Measured properties

| compound | density [g/cm³], experimental |
|---|---|
| Tb3Al2 | 6.833 |
| Mn13SbSi2O24 (P31m, långbanite, X-ray density) | 4.946 |
| Be3Al2Si6O18 (beryl, synthetic emerald, Cr-doped) | 2.65 |
| K2FeCl5(H2O) (erythrosiderite) | 2.3 |
| SrTiO3 (cubic) | 5.11 |
| CaCd2As2 (P-3m1, CaAl2Si2 type, X-ray density) | 5.74 |
| Cs2Al(NO3)5 (P3121) | 2.69 |
| ZnSeO4(H2O)5 (298 K) | 2.59 |
| OsP4 (P21/c, r (CdP4 type), 298 K) | 6.78 |
| MnFe2(PO4)2(OH)2(H2O)8 (P-1, stewartite, from X-ray cell) | 2.48 |
| ZrO2 (P21/c, baddeleyite, measured specific gravity, natural mineral) | 5.82 |
| HKMg2B12O16(OH)10(H2O)4 (C2/c, kaliborite) | 2.11 |
| NdSnTe2 | 7.1 |
| TiO2 (tetragonal) | 4.27 |
| TiBr3 (rhombohedral) | 4.24 |
| Al2TiO5 (orthorhombic) | 3.62 |
| SrCO3 (strontianite, given as specific gravity) | 3.75 |
| Dy (298 K) | 8.551 |
| Ag2SnAs6Se12 (trigonal, X-ray density) | 5.751 |
| Tl2SiF6 (Fm-3m, cubic) | 5.72 |
| RbN3 (I4/mcm, tetragonal F5_2) | 2.787 |
| Am (α, double hcp, 298 K) | 13.671 |
| Mg3Al2(SiO4)3 (Ia-3d, pyrope, specific gravity of mineral) | 3.51 |
| KCd4Ga5Se12 (rhombohedral, hexagonal axes, calculated from X-ray cell) | 5.111 |
| TeO3 | 6.21 |
| K3NaFeCl6 (R-3c, rinneite) | 2.35 |
| RbMnO4 | 3.24 |
| Co (hexagonal, 298 K) | 8.9 |
| LaNi0.5Ru0.5O3 (perovskite, X-ray density) | 7.186 |
| MnF2 (orthorhombic high-pressure phase (II), X-ray density) | 3.99 |
| Mg3Ca(CO3)4 (huntite) | 2.88 |
| P3N5 (crystal or theoretical maximum density) | 2.77 |